By experiment, one obtains for Si (n-type, with HfSi) a Schottky barrier for electrons of 0.53 eV.
Measurements on SiC (P63mc, (0001) face, 6H, laterally homogeneous, image-force corrected, with Cu) yield a Schottky barrier for electrons of 1.26 eV.
By experiment, one obtains for SiC (P63mc, (0001) face, 6H, n-type, approximate value, Cu film grown in UHV, stable on annealing to 900 K, with Cu, 298 K) a Schottky barrier for electrons of 0.6 eV.
By experiment, one obtains for GaAs ((100) face, effective, 0.1 V reverse bias, n-type, HCl-treated surface, HCl step first, with Ni) a Schottky barrier for electrons of 0.73 eV.
By experiment, one obtains for GaAs ((100) face, n-type, clean surface, with Fe) a Schottky barrier for electrons of 0.72 eV.
By experiment, one obtains for Si ((111) face, n-type, not corrected for image-force lowering, with Ir) a Schottky barrier for electrons of 0.88 eV.
By experiment, one obtains for Al0.09Ga0.91N (film, Ni/Au contact, annealed at 400 C, apparent barrier, ideality factor 2.00, with Ni) a Schottky barrier for electrons of 0.873 eV.
Measurements on GaAs (n-type, after 250 C heat treatment in H2, ideality 1.01, with Au) yield a Schottky barrier for electrons of 0.82 eV.